compound, source, shear modulus [GPa]
Cu (isotropic), experimental, 47.7
"GaN (P63mc, wurtzite)", experimental, 121
Al (approximate), experimental, 24
"Cu0.706Zn0.294 (α (fcc), 70-30 brass by weight, annealed, 293 K)", experimental, 41.5
"Al (polycrystal, rolled, approximate, 298 K)", experimental, 24
Re, experimental, 174
Cu (along [100]), experimental, 72.6
"KCl0.618Br0.382 (Fm-3m, rock salt, Hill average from single-crystal constants, 298 K)", experimental, 8.72
"FeS2 (pyrite, isotropic average from single-crystal constants, 298 K)", experimental, 125.7
Bi (rhombohedral), experimental, 12.5
Pt, experimental, 64.72
"LiF (polycrystal, cubic, isotropic average from single-crystal data, 293 K)", experimental, 48
"Sm0.20Y0.80S (Fm-3m, polycrystal, NaCl type)", experimental, 48.88
"MgAl2O4 (Fd-3m, ceramic, spinel, hot-pressed, theoretically dense)", experimental, 104
"KAl3Si3O10(OH)2 (muscovite, aggregate average from single-crystal constants, 298 K)", experimental, 35.3
"CsCl (polycrystal, cubic, polycrystal average from single-crystal data, 293 K)", experimental, 10
"SiO2 (α-quartz, Voigt-Reuss-Hill average, 298 K)", experimental, 44.3
ZnO, experimental, 47
Mg (hexagonal), experimental, 17.7
"Mg (P63/mmc, hcp)", experimental, 17
BN (cubic), experimental, 409
"CdTe (F-43m, zincblende, on (111) plane, derived from elastic constants, along in (111) plane)", experimental, 12.21
"GaAs (F-43m, zincblende, isotropic polycrystal average)", experimental, 48.8
Ti (300 K), experimental, 40